Reported measurements

Task: give the experimental result for Nd2(SO4)3(H2O)8 (298 K).
Answer: unit cell c = 18.43 Å

Q: What unit cell has been measured for Cs3P11 (Fm-3m, plastic, cF56, 293 K)?
A: a = 11.95 Å.

Q: What unit cell has been measured for Ta2C (β, hexagonal)?
A: a = 3.103 Å.

Task: give the experimental result for Ta1.88Al0.12O4.88 (powder, L-Ta2O5 related, incommensurately modulated, average subcell of incommensurate structure, 1263 K).
Answer: unit cell a = 6.268 Å, b = 3.667 Å, c = 3.878 Å

Q: What unit cell has been measured for Ti (P6/mmm, ω, high-pressure phase, labelled ω-Ti(O))?
A: a = 4.625 Å, c = 2.813 Å.

Q: What unit cell has been measured for SrS (Fm-3m, NaCl type)?
A: a = 6.008 Å.

Q: What unit cell has been measured for NaIO4 (I41/a, powder, scheelite, 303 K)?
A: a = 5.34 Å, c = 11.956 Å.

Task: give the experimental result for CsH2PO4 (monoclinic, 298 K).
Answer: unit cell a = 7.9 Å, b = 6.39 Å, c = 4.87 Å

Q: What unit cell has been measured for Ba4Sb3LiO12 (Im-3m)?
A: a = 8.217 Å.

Q: What unit cell has been measured for Zn4Be3Si3O12S (genthelvite, approximate, natural mineral)?
A: a = 8.12 Å.

Task: give the experimental result for Na0.5La0.5WO4 (I41/a, scheelite).
Answer: unit cell a = 5.345 Å, c = 11.63 Å

Task: give the experimental result for Pb10(PO4)6F2 (P63/m, apatite).
Answer: unit cell a = 9.755 Å